{"formula": "ZrSi0.66As0.34Te (tetragonal)", "source": "lab-measured", "unit cell": "a = 3.711 Å, c = 9.723 Å"}
{"formula": "S7IAsF6", "source": "lab-measured", "unit cell": "a = 15.516 Å, b = 11.813 Å, c = 11.65 Å"}
{"formula": "BaNiFe6O11 (R-3m, Y-type hexagonal ferrite)", "source": "lab-measured", "unit cell": "a = 5.88 Å, c = 43.42 Å"}
{"formula": "Bi2Sr2CuO6 (orthorhombic subcell, Amaa setting)", "source": "lab-measured", "unit cell": "a = 5.362 Å, b = 5.374 Å, c = 24.622 Å"}
{"formula": "NdIr2Ge2 (P4/nmm, CaBe2Ge2 type)", "source": "lab-measured", "unit cell": "a = 4.222 Å, c = 10.032 Å"}
{"formula": "Ca3Fe2(SiO4)3 (andradite)", "source": "lab-measured", "unit cell": "a = 12.04 Å"}
{"formula": "Li4MnSn2Se7 (monoclinic, 100 K)", "source": "lab-measured", "unit cell": "a = 18.126 Å, b = 7.221 Å, c = 10.74 Å"}
{"formula": "LaLi(MoO4)2 (I41/a, scheelite type)", "source": "lab-measured", "unit cell": "a = 5.31 Å, c = 11.67 Å"}
{"formula": "Cd2Mo6Se8 (Chevrel phase, rhombohedral, hexagonal axes)", "source": "lab-measured", "unit cell": "a = 10.25 Å, c = 10.84 Å"}
{"formula": "MgB2 (polycrystal)", "source": "lab-measured", "unit cell": "a = 3.087 Å, c = 3.524 Å"}
{"formula": "Ni10P3Sn5 (T3, Ni10P3Sn5 type, triclinic)", "source": "lab-measured", "unit cell": "c = 10.103 Å"}
{"formula": "Mn47.0Ni41.8Sn11.2 (Fm-3m, powder, cubic Heusler austenite, as-prepared, main phase of two-phase Mn50Ni40Sn10, 298 K)", "source": "lab-measured", "unit cell": "a = 5.997 Å"}